Reported measurements

In2O3 (Ia-3, bixbyite, nominal, varies with doping and surface) by measurement -> work function 4.7 eV
Ru (approximate) by measurement -> work function 4.8 eV
LaB6 (approximate) by measurement -> work function 2.8 eV
Cu (approximate, commonly accepted value) by measurement -> work function 4.6 eV
Ba3Sc4O9 (thermionic, 1300 K) by measurement -> work function 2.42 eV
Ag ((100) face, vacuum level relative to Fermi level) by measurement -> work function 4.43 eV
NbSi2 (298 K) by measurement -> work function 4.19 eV
U by measurement -> work function 3.6 eV
Ta ((110) face) by measurement -> work function 4.8 eV
BaB6 (effective Richardson value with fitted prefactor A) by measurement -> work function 3.45 eV
Sn (clean surface in vacuum) by measurement -> work function 4.38 eV
BaO by measurement -> work function 1.57 eV
Zn (average of many determinations) by measurement -> work function 4.24 eV
Zn2In2O5 (n-type conducting) by measurement -> work function 5 eV
Ni by measurement -> work function 4.91 eV
Mn by measurement -> work function 4.08 eV
ThB6 (effective Richardson value with fitted prefactor A) by measurement -> work function 2.92 eV
Cr (polycrystal, average over exposed faces, mean of several experiments) by measurement -> work function 4.6 eV
Bi (approximate, surface state affects value) by measurement -> work function 4.32 eV
Ag by measurement -> work function 4.35 eV
LaB6 (effective work function, activated at 1923 K, 1873 K) by measurement -> work function 2.86 eV
Al (film, film on aged tungsten) by measurement -> work function 4.25 eV
K (Im-3m, bcc) by measurement -> work function 2.24 eV
C (graphene, effective work function of 2D material layer, surface not stated clean) by measurement -> work function 4.65 eV
C (graphene, approximate value, graphene electrode) by measurement -> work function 4.4 eV
La (dhcp) by measurement -> work function 3.5 eV
Au (film, evaporated in ultra-high vacuum) by measurement -> work function 5.1 eV
W (polycrystal, accepted value, filament) by measurement -> work function 4.54 eV
CuGaSe2 (film, polycrystalline, UHV-clean surface, in the dark) by measurement -> work function 5.53 eV
W (Richardson value, extrapolated to 0 K) by measurement -> work function 4.52 eV
Mn (value at 0 K) by measurement -> work function 4 eV
C (film, graphene, bilayer graphene on SiC) by measurement -> work function 4.44 eV